formula	Young's modulus (measured) [GPa]
SiO2 (amorphous, sol-gel silica)	73
SiC (ceramic, sintered, typical value, 293 K)	411